Reported measurements

Q: What unit cell has been measured for Na1.60K0.80Ca4.64Al13.52Fe0.80Si18.40O64(H2O)32.3 (gismondine)?
A: a = 10.02 Å, b = 10.63 Å, c = 9.83 Å.

Task: give the experimental result for K3NaFeCl6 (rinneite).
Answer: unit cell a = 11.98 Å, c = 13.84 Å

Q: What unit cell has been measured for BaPd5 (P6/mmm, CaCu5 type)?
A: a = 5.54 Å, c = 4.33 Å.

Q: What unit cell has been measured for C (rhombohedral graphite (β))?
A: a = 2.461 Å, c = 10.062 Å.

Q: What unit cell has been measured for Si3N4 (P63/m, ceramic, β, sintered with BeO and MgO additions)?
A: a = 7.607 Å, c = 2.911 Å.

Q: What unit cell has been measured for RuGe (P213, cubic)?
A: a = 4.85 Å.

Task: give the experimental result for W10Co3C4 (P63/mmc, kappa-carbide).
Answer: unit cell a = 7.848 Å, c = 7.848 Å

Task: give the experimental result for Pd (polycrystal, 293 K).
Answer: unit cell a = 3.889 Å

Q: What unit cell has been measured for NiS2 (Pa-3)?
A: a = 5.687 Å.

Task: give the experimental result for Co2CuS4 (cubic).
Answer: unit cell a = 9.477 Å

Task: give the experimental result for Ti4Al3Nb (P63/mmc, ω0 (τ), B8_2, Ni2In type).
Answer: unit cell a = 4.58 Å, c = 5.52 Å

Q: What unit cell has been measured for MgCaSiO4 (orthorhombic)?
A: a = 4.83 Å, b = 11.102 Å, c = 6.383 Å.